Measured properties

Ta (bcc) | experimental | unit cell a = 3.296 Å
RbLaSiS4 (orthorhombic) | experimental | unit cell a = 17.284 Å, b = 6.672 Å, c = 6.529 Å
CaIn0.5Nb0.5O3 (monoclinic perovskite) | experimental | unit cell a = 3.97 Å, b = 3.95 Å, c = 3.97 Å
RbVF4 (α, tetragonal, 298 K) | experimental | unit cell c = 6.315 Å
Mg2GeO4 (Fd-3m, powder, spinel) | experimental | unit cell a = 8.25 Å
Lu2TeO6 (hexagonal) | experimental | unit cell a = 8.94 Å, c = 5.08 Å
PrBa2Cu2.8Ga0.2O7 | experimental | unit cell a = 3.91 Å
U3Si (δ, tetragonal) | experimental | unit cell a = 6.03 Å, c = 8.696 Å
CuNb2O5.3F0.7 (orthorhombic, CuNb2O6 type) | experimental | unit cell a = 9.665 Å, b = 10.395 Å, c = 7.847 Å
URh2Si2 (I4/mmm, ThCr2Si2 type) | experimental | unit cell a = 4.012 Å, c = 10.06 Å
CaWO4 (tetragonal) | experimental | unit cell a = 5.251 Å, c = 11.403 Å
YFeO3 (orthorhombic perovskite) | experimental | unit cell a = 5.28 Å, b = 5.592 Å, c = 7.602 Å